## Pt2Ce (Fd-3m, Cu2Mg type (C15))
Experimental results
unit cell: a = 7.71 Å

## NdTiO3 (orthorhombic)
Experimental results
unit cell: a = 5.487 Å, b = 5.707 Å, c = 7.765 Å

## PrSi2 (I41/amd, ThSi2 type, along a)
Experimental results
unit cell: a = 4.22 Å

## CoFe2O4 (Fd-3m, ceramic, cubic spinel, 298 K)
Experimental results
unit cell: a = 8.412 Å

## NiP2 (monoclinic, NiP2 type, annealed at 700 C, with Ni5P4)
Experimental results
unit cell: a = 6.355 Å

## CuSn (P63/mmc, NiAs type, 298 K)
Experimental results
unit cell: a = 4.198 Å, c = 5.096 Å

## SrLaGaO4 (tetragonal)
Experimental results
unit cell: a = 3.843 Å, c = 12.68 Å

## Ca0.6Na0.4Al1.6Si2.4O8 (labradorite)
Experimental results
unit cell: a = 8.155 Å, b = 12.84 Å

## Mg0.8Cd0.2Fe1.9Sm0.1O4 (Fd-3m, ceramic, spinel, sintered with 2.5 wt% Bi2O3 aid)
Experimental results
unit cell: a = 8.501 Å

## PbSO3 (scotlandite, monoclinic)
Experimental results
unit cell: a = 4.505 Å

## Rb2GeF6
Experimental results
unit cell: a = 5.83 Å, c = 4.8 Å

## Sr3Bi(PO4)3 (I-43d, powder, eulytite)
Experimental results
unit cell: a = 10.2 Å

## BaDy2Se4 (CaFe2O4 type)
Experimental results
unit cell: a = 12.73 Å, b = 15.11 Å, c = 4.22 Å

## Cs2MnF6 (powder, cubic)
Experimental results
unit cell: a = 8.92 Å

## Cr5Si3 (I4/mcm, tetragonal)
Experimental results
unit cell: a = 9.16 Å, c = 4.64 Å

## AgCd (hP2, 673 K)
Experimental results
unit cell: a = 3.016 Å, c = 4.863 Å

## Cs3Ti2Cl9 (hexagonal, K3W2Cl9-related)
Experimental results
unit cell: a = 7.32 Å, c = 17.97 Å

## Mn3O4 (tetragonally distorted spinel, pseudo-cubic spinel cell, 1273 K)
Experimental results
unit cell: a = 8.2 Å, c = 9.49 Å

## (C59N)2 (monoclinic, sublimed, solvent-free)
Experimental results
unit cell: a = 17.25 Å, b = 9.96 Å, c = 19.44 Å

## Li3TaO4 (β (low-temperature))
Experimental results
unit cell: a = 8.508 Å

## NiCr2O4 (Fd-3m, spinel, quenched from 1300 C)
Experimental results
unit cell: a = 8.328 Å

## Cu2S (chalcocite, orthorhombic)
Experimental results
unit cell: a = 11.82 Å, b = 27.05 Å, c = 13.43 Å

## BiTe (P-3m1, tsumoite)
Experimental results
unit cell: a = 4.422 Å, c = 24.05 Å

## NH4Cl (solid)
Experimental results
unit cell: a = 3.875 Å